Rhodium sesquisulfide is characterized by a bandgap of approximately 0.8 eV.

It takes around 0.9 eV to lift an electron across the bandgap of In4S5.

Another example is Li2CdSnS4, with a bandgap of around 3.26 eV.

For Cs2CdGe3S8, $E_g$ = 3.38 eV.